Laboratory data

composition	ionisation energy (measured) [eV]
LiF (approximate value, top of F 2p valence band)	12
NiO (film, approximate, thin NiO layer on Ni)	5.6
Si ((111) face, clean surface, surface-state emission subtracted)	5.35
GaAs ((111) face, ion bombarded and annealed surface)	4.83
NiO (approximate, p-type)	5.4
Te (sum of gap and electron affinity)	4.9
GaAs ((100) face, c(4x4) reconstructed surface)	5.23
Ge (photoelectric threshold, 300 K)	4.8